Values from experiment

[experimental] Sr0.4Ba0.6Nb2O6 (tungsten bronze, r33, along c): Pockels coefficient = 150 pm/V
[experimental] LiTaO3 (at 633 nm, r13, unclamped): Pockels coefficient = 7 pm/V
[experimental] Cd0.75Mn0.25Te (r41): Pockels coefficient = 3.5 pm/V
[experimental] LiNbO3 (at 630 nm, r13 = r23, low frequency): Pockels coefficient = 9.6 pm/V